Reported measurements

compound	heat capacity (measured) [J/(mol K)]
CaSO4(H2O)2 (gypsum, 309 K)	194
Ca(NO3)2(H2O)3 (298 K)	267.1
Lu (hcp, 293 K)	27.1
Mn7SiO12 (braunite, 298 K)	380.79
MnF3 (C2/c, 298 K)	91.2
K4Fe(CN)6(H2O)3 (273 K)	471
Te (mean over range, 273 to 373 K)	25.5
KI (from polynomial fit to data, 298.15 K)	51.5
Pt (298 K)	26.61
FeSO4 (318 K)	106
BaB2O4 (β, 298 K)	111
Ag2CO3 (298 K)	112.5
In2S3 (298 K)	117.7
CaCO3 (calcite, 273 to 373 K)	84
Se (α-monoclinic, smoothed, scaled to DSC value near 300 K, 298.2 K)	25.5
Nd2O3 (298 K)	111.2
Ag (Fm-3m, fcc, 298 K)	25.351
Lu2O3 (298.15 K)	101.76
Al (273 K)	23.6
Al2Si4O10(OH)2 (pyrophyllite, 298 K)	292
Ge (Fd-3m, diamond)	22.81
Cu (conductor-grade copper)	24.7
Ni (99.9% pure, 293 K)	26.2
Mo (99.9% purity)	24.1